As measured, (TaNb)7(HfZrTi)2 (bcc, arc melted, nominal composition) is found to have a superconducting temperature of 8.03 K.
TlBa2CaCu2O7 was studied experimentally, and its superconducting temperature equals 92 K.
CaC6 (Ca-intercalated graphite) was studied experimentally, and its superconducting temperature equals 11.5 K.
As measured, Bi1.5Pb0.5Sr2Ca2Cu3O10 (ceramic, high-Tc phase, pseudotetragonal, resistive onset, nominal composition, oxygen content not determined) is found to have a superconducting temperature of 119 K.
Ti80Nb16Sb4 (cold-worked wire, quenched from 950 C before final working) was studied experimentally, and its superconducting temperature equals 5.9 K.
As measured, La0.9FePO (P4/nmm, ZrCuSiAs structure, approximate) is found to have a superconducting temperature of 7 K.
As measured, In (I4/mmm, In type) is found to have a superconducting temperature of 3.4087 K.
Ti (film, thin films) was studied experimentally, and its superconducting temperature equals 1.3 K.
As measured, YBa2Cu3O7 (film, 200 nm film on La0.7Sr0.3MnO3/Ni/Cu tape) is found to have a superconducting temperature of 90.4 K.
Nb0.52Mo0.48 was studied experimentally, and its superconducting temperature equals 0.108 K.
As measured, Bi2.2Sr2Ca0.8Cu2O8 (orthorhombic, unspecified oxygen excess) is found to have a superconducting temperature of 84 K.
As measured, Ru is found to have a superconducting temperature of 0.48 K.
ErRh4B4 (upper transition of re-entrant superconductor) was studied experimentally, and its superconducting temperature equals 8.66 K.
As measured, GaMo3 (Pm-3n, Cr3Si type) is found to have a superconducting temperature of 1.2 K.
As measured, BaGe3 is found to have a superconducting temperature of 4 K.
As measured, Na2Rb0.5Cs0.5C60 (powder, fcc, 3% shielding fraction) is found to have a superconducting temperature of 8 K.
BaGe2H0.27 (ThSi2 type) was studied experimentally, and its superconducting temperature equals 4 K.
As measured, Nb0.85Ir1.15 (tetragonal) is found to have a superconducting temperature of 4.75 K.
As measured, Mo2N (hexagonal, onset, approximate) is found to have a superconducting temperature of 6 K.
As measured, HoMo6S8 (Chevrel phase, upper transition, re-entrant superconductor) is found to have a superconducting temperature of 1.8 K.
Tl2Ba2Ca2Cu3O10 (approximate, bulk) was studied experimentally, and its superconducting temperature equals 125 K.
La1.875Sr0.125CuO4 (tetragonal) was studied experimentally, and its superconducting temperature equals 36 K.
RuSr2GdCu2O8 was studied experimentally, and its superconducting temperature equals 50 K.
As measured, Ti0.99Rh0.01 (α martensite, as-cast) is found to have a superconducting temperature of 1.16 K.
As measured, Bi2Sr2CaCu2O8 (ceramic, Bi-2212, onset, over-doped, sintered in air) is found to have a superconducting temperature of 67 K.
As measured, Ga (amorphous, film, quench-condensed on helium-cooled substrate) is found to have a superconducting temperature of 8.6 K.
As measured, Bi2Sr2CaCu2O8 (approximate) is found to have a superconducting temperature of 90 K.
As measured, Zr3Sn (Pm-3n, A15) is found to have a superconducting temperature of 0.9 K.
As measured, LuBa2Cu3O7 (film, double-sided film on LaAlO3) is found to have a superconducting temperature of 86.5 K.
As measured, V (Im-3m, bcc) is found to have a superconducting temperature of 5.13 K.
(La0.925Ba0.075)2CuO4 (tetragonal, approximate value) was studied experimentally, and its superconducting temperature equals 30 K.
As measured, Nb3Ge (Pm-3n, Cr3Si type, arc-melted, Ge-deficient) is found to have a superconducting temperature of 6.9 K.